Reported measurements

Experiments find that U (α, orthorhombic) has a unit cell of a = 2.852 Å, b = 5.865 Å, c = 4.955 Å.
Experiments find that Co2Ta (Fd-3m, C15) has a unit cell of a = 6.752 Å.
Experiments find that PtSe2 (CdI2 type) has a unit cell of a = 3.732 Å, c = 5.072 Å.
Experiments find that BaNb1.5Zr0.25O5.25 (orthorhombic (pseudo-tetragonal)) has a unit cell of a = 12.67 Å, b = 12.67 Å, c = 4.017 Å.
Experiments find that NaFe(SO4)2(H2O)6 (amarillite) has a unit cell of a = 8.422 Å, b = 10.844 Å, c = 12.461 Å.
Experiment gives Mn0.35Hg0.65Te (F-43m, zincblende) a unit cell of a = 6.421 Å.
Experiment gives ZnGeP2 (I-42d, chalcopyrite, 298 K) a unit cell of a = 5.465 Å, c = 10.771 Å.
Experiments find that N2O (cP12) has a unit cell of a = 5.66 Å.
Experiments find that Bi2Sr2CaCu2O8 (Bi-2212, tetragonal, oxygen content slightly off stoichiometric) has a unit cell of a = 5.4 Å, c = 30.89 Å.
Experiments find that Ca2FeO3.5 has a unit cell of a = 14.79 Å, b = 13.71 Å, c = 12.19 Å.
Experiment gives Cd3P2 (P42/nmc, D5_9) a unit cell of a = 8.754 Å, c = 12.267 Å.
Experiments find that CdI2 (P-3m1, C6) has a unit cell of a = 4.25 Å, c = 6.849 Å.
Experiments find that CuAgS (stromeyerite, orthorhombic) has a unit cell of a = 4.06 Å, b = 6.66 Å, c = 7.99 Å.
Experiments find that Ce (Fm-3m, fcc, 263 K) has a unit cell of a = 5.161 Å.
Experiments find that Ti2O3 (R-3c, corundum type, 868 K) has a unit cell of a = 5.125 Å, c = 13.957 Å.
Experiment gives CePO4 (monazite) a unit cell of a = 6.788 Å, b = 7.016 Å, c = 6.465 Å.